Values from experiment

(NbSe4)10I3 (P4/mcc, tetragonal) | experimental | unit cell a = 9.461 Å, c = 31.91 Å
K4Fe(CN)6(H2O)3 (I41/a, tetragonal) | experimental | unit cell a = 9.41 Å, c = 33.67 Å
PtZn (P4/mmm, CuAu I type (L1_0)) | experimental | unit cell a = 4.027 Å, c = 3.474 Å
Y3NbO7 (cubic cell) | experimental | unit cell a = 5.25 Å
CaCu5 (P6/mmm, CaCu5 type, at 83.1 at.% Cu) | experimental | unit cell a = 5.092 Å, c = 4.086 Å
ICl (monoclinic) | experimental | unit cell a = 12.36 Å, b = 4.38 Å, c = 11.9 Å
Ni48.8Mn29.7Ga21.5 (14M martensite (seven-layer modulated)) | experimental | unit cell a = 6.19 Å, b = 5.8 Å, c = 5.539 Å
AlPd (R-3, rhombohedral, hexagonal axes, 298 K) | experimental | unit cell a = 15.659 Å, c = 5.251 Å
TiNi (R phase) | experimental | unit cell a = 7.38 Å, c = 5.32 Å
Ba4.2Nd8.2BiTi18O54 (ceramic) | experimental | unit cell a = 12.206 Å, b = 22.321 Å
Ti (P63/mmc, hcp, 293 K) | experimental | unit cell a = 2.953 Å
LuB6 (cubic, CsCl type) | experimental | unit cell a = 4.11 Å
Mn (Im-3m, δ, bcc) | experimental | unit cell a = 3.081 Å
Bi6Zn2Nb4O21 (β, monoclinic zirconolite) | experimental | unit cell a = 13.104 Å, b = 7.673 Å, c = 12.158 Å
ZrN (Fm-3m, NaCl type) | experimental | unit cell a = 4.58 Å
TlMnF4 | experimental | unit cell a = 5.445 Å, b = 5.401 Å, c = 12.491 Å